Values from experiment

- SbSI (film): ferroelectric Curie temperature (measured) 292 K
- CuO (magnetically induced ferroelectricity, upper limit of multiferroic phase): ferroelectric Curie temperature (measured) 230 K
- MnWO4: ferroelectric Curie temperature (measured) 12.5 K
- KH2AsO4 (KDP type): ferroelectric Curie temperature (measured) 96 K
- Ba2.14Li0.71Nb4.75Ta0.25O15 (tungsten bronze): ferroelectric Curie temperature (measured) 820 K
- Pb(Sc0.5Nb0.5)O3 (rhombohedral perovskite, relaxor): ferroelectric Curie temperature (measured) 363 K
- Pb3Fe2MoO9 (cubic perovskite): ferroelectric Curie temperature (measured) 500 K
- TlGaSe2 (doped with 0.5% Fe): ferroelectric Curie temperature (measured) 108 K
- LiVCuO4 (spin-spiral induced ferroelectricity): ferroelectric Curie temperature (measured) 2.4 K
- Sb0.91Bi0.09SI: ferroelectric Curie temperature (measured) 210 K
- Pb(Mn0.02Nb0.04Zr0.4888Ti0.4512)O3 (film, perovskite, sputtered 0.3 um film): ferroelectric Curie temperature (measured) 682 K
- Pb0.9Ge0.1Te (approximate, cubic to rhombohedral transition): ferroelectric Curie temperature (measured) 220 K
- Ni3B7O13I (boracite, approximate): ferroelectric Curie temperature (measured) 64 K
- (NH4)2BeF4: ferroelectric Curie temperature (measured) 178 K
- RbFe(MoO4)2 (P-3): ferroelectric Curie temperature (measured) 3.7 K
- Pb(Zn0.31Nb0.62Ti0.07)O3 (tetragonal to cubic transition, relaxor, approximate): ferroelectric Curie temperature (measured) 440 K